Reported measurements

By experiment, one obtains for Si (clathrate Si136, uncertainty 3 GPa, 298 K) a bulk modulus of 90 GPa. By experiment, one obtains for ZnS (polycrystal, cubic, polycrystal average from single-crystal data, 293 K) a bulk modulus of 78 GPa. Measurements on Ta (Im-3m, bcc, adiabatic, 300 K) yield a bulk modulus of 192 GPa. Measurements on Pb (Fm-3m, fcc) yield a bulk modulus of 40.4 GPa.